Reported measurements

compound	Schottky barrier for holes (measured) [eV]
Si (p-type, with PtSi)	0.26
Si (p-type, with CoSi2)	0.46
Si (p-type Si, C54 silicide, with TiSi2)	0.51
AlSb (p-type, with Au)	0.7
GaAs (interface Fermi level above valence band maximum, with Al)	0.62
InP (in hydrogen, with Rh)	0.81
SiC (P63mc, (0001) face, 4H, laterally homogeneous, extrapolated to n=1, with Ti)	2
Si (p-type, with Cu)	0.46
SiC (P63mc, (0001) face, 4H, p-type, contact annealed at 300 C, with Ni)	1.5
GaN (chemically cleaned, air-exposed surface, with Ni)	1.9
C (diamond, boron-doped p-type, thin Al2O3 interfacial layer assumed, with Al)	2.4